Experimental results

When PbTiO3 (tetragonal) is measured, the unit cell is a = 3.897 Å, c = 4.144 Å. Researchers measured Se2I4(AsF6)2(SO2) and found that its unit cell is a = 13.454 Å, b = 9.93 Å, c = 14.576 Å. When Sr (Im-3m, bcc, 99.5% pure sample, 887 K) is measured, the unit cell is a = 4.85 Å. When MnO (NaCl type, low temperature, pseudo-cubic crystallographic cell, not the doubled magnetic cell) is measured, the unit cell is a = 4.43 Å. When Cd2Hg (I4/mmm, MoSi2 type) is measured, the unit cell is a = 3.965 Å, c = 8.607 Å. Researchers measured Pd17.5Cd82.5 (γ, D8_1-3) and found that its unit cell is a = 9.94 Å. Researchers measured Sr2Bi (I4/mmm, La2Sb type) and found that its unit cell is a = 5.01 Å, c = 17.68 Å. When Al3Ni2 (δ, hP5) is measured, the unit cell is a = 4.04 Å. Researchers measured LuB6O9(OH)3 (R3c) and found that its unit cell is a = 8.351 Å, c = 20.476 Å. When Cu3AsS4 is measured, the unit cell is a = 6.46 Å. Researchers measured La1.1Sr0.37MnO3 (film, perovskite, epitaxial film, nominal off-stoichiometric composition) and found that its unit cell is a = 3.86 Å, b = 3.86 Å. When MnS (α, cubic) is measured, the unit cell is a = 5.23 Å. When Rb2NaPdF6 (I4/mmm, tetragonal, F-centred cell, F4/mmm, 298 K) is measured, the unit cell is a = 8.47 Å, c = 8.76 Å. Researchers measured TiAu (β) and found that its unit cell is a = 4.6 Å, b = 2.93 Å, c = 4.85 Å. When TbNi2B2C (I4/mmm, 298 K) is measured, the unit cell is c = 10.463 Å. When La(Ni0.5Ir0.5)O3 (perovskite) is measured, the unit cell is a = 7.9 Å. Researchers measured NiTe (P63/mmc, powder, NiAs type) and found that its unit cell is c = 5.376 Å. Researchers measured FeV2O4 (Fd-3m, spinel) and found that its unit cell is a = 8.47 Å. When Ta (α, cubic) is measured, the unit cell is a = 3.304 Å. When Zr0.897Y0.206O2.103 (cubic, before vacuum annealing) is measured, the unit cell is a = 5.143 Å. When VO2 (P42/mnm, rutile, high-temperature phase, above 68 C) is measured, the unit cell is a = 4.55 Å, c = 2.86 Å. When Cu2SiTe3 (cubic) is measured, the unit cell is a = 5.93 Å. Researchers measured K4Sn3Se8 (orthorhombic) and found that its unit cell is c = 8.185 Å. When (O2)2Ti7F30 (P-3) is measured, the unit cell is a = 10.192 Å, c = 6.5 Å.